Laboratory data

- CH0.61 (amorphous, film, a-C:H, C2H2 DC plasma, H/C 0.61): density (experimental) 1.3 g/cm³
- Mn7Al4(SO4)2(OH)22(H2O)8 (shigaite): density (experimental) 2.3 g/cm³
- Mg3Al2Si3O12 (Ia-3d, pyrope, given as specific gravity): density (experimental) 3.5 g/cm³
- Ca(H2PO4)2(H2O) (triclinic, 289 K): density (experimental) 2.2 g/cm³
- Ni3S2: density (experimental) 5.9 g/cm³
- AgAsS2 (C2/c, smithite, directly measured on mineral): density (experimental) 4.9 g/cm³
- Ca3Al2Si3O12 (grossular): density (experimental) 3.6 g/cm³
- PbFe12O19 (P63/mmc, M-type hexagonal, theoretical (X-ray) density): density (experimental) 5.7 g/cm³